Values from experiment

According to lab measurements, BeO (ceramic, 99.5% BeO substrate ceramic) has a thermal conductivity of 260 W/(m K).

According to lab measurements, Ga2O3 (β, along [-201], 298 K) has a thermal conductivity of 13 W/(m K).

In the laboratory, Zn (approximate value) shows a thermal conductivity of 120 W/(m K).

According to lab measurements, Ag (99.99+% pure, 673 K) has a thermal conductivity of 401 W/(m K).

In the laboratory, Al6Si2O13 (ceramic, mullite, high-purity sintered body, 3.12 g/cm3) shows a thermal conductivity of 5.2 W/(m K).

According to lab measurements, Sn (white tin, 298 K) has a thermal conductivity of 66.6 W/(m K).

According to lab measurements, ZnSiAs2 (298 K) has a thermal conductivity of 14 W/(m K).

According to lab measurements, Ge (cubic, 300 K) has a thermal conductivity of 59.9 W/(m K).

According to lab measurements, Pb (very pure, 373 K) has a thermal conductivity of 33 W/(m K).

According to lab measurements, CdSb (polycrystal, doped with 1% Ge, p-type, 298 K) has a thermal conductivity of 1.9 W/(m K).

According to lab measurements, Ba0.74Fe3CoSb12 (filled skutterudite, average over 300-800 K, 300 to 800 K) has a thermal conductivity of 2.8 W/(m K).

In the laboratory, Si3N4 (1473 K) shows a thermal conductivity of 9.5 W/(m K).